Values from experiment

Experiments find that Ga2O3 (β, along [100], 298 K) has a linear thermal expansion coefficient of 0.1 10⁻⁶/K. Experiments find that SrF2 (polycrystal, cast) has a linear thermal expansion coefficient of 21 10⁻⁶/K.